{"formula": "Sc (P63/mmc, hcp (hP2-Mg type), to incommensurate host-guest structure tI10.6, 298 K)", "source": "measured", "transition pressure [GPa]": 20.5}
{"formula": "Sr (Fm-3m, fcc, to bcc, 298 K)", "source": "measured", "transition pressure [GPa]": 3.5}
{"formula": "Si (Fd-3m, α (cF8, diamond), to β, tI4 β-Sn type)", "source": "measured", "transition pressure [GPa]": 12}
{"formula": "SiO2 (stishovite, to orthorhombic CaCl2 structure, approximate, in situ)", "source": "measured", "transition pressure [GPa]": 50}
{"formula": "InSb (Immm, to uncharacterised intermediate phase, on pressure increase, approximate, 298 K)", "source": "measured", "transition pressure [GPa]": 17}
{"formula": "LiNH2BH3 (ambient-pressure phase, first transition, to unidentified high-pressure phase)", "source": "measured", "transition pressure [GPa]": 3.9}
{"formula": "BaMoO4 (I41/a, scheelite, to fergusonite structure (I2/a), approximate)", "source": "measured", "transition pressure [GPa]": 5.8}
{"formula": "KCN (II, to III, 323 K)", "source": "measured", "transition pressure [GPa]": 2.0261}
{"formula": "HgIn2Te4 (tetragonal, chalcopyrite type, to metallic phase, increasing pressure)", "source": "measured", "transition pressure [GPa]": 4.8}
{"formula": "Mn (I-43m, cI58-Mn, to cI2-W type (bcc), 298 K)", "source": "measured", "transition pressure [GPa]": 165}
{"formula": "AgNO3 (III-IV phase boundary, 573 K)", "source": "measured", "transition pressure [GPa]": 3.65}
{"formula": "BaClF (P4/nmm, PbClF type, to orthorhombic, coexisting with tetragonal phase)", "source": "measured", "transition pressure [GPa]": 10.8}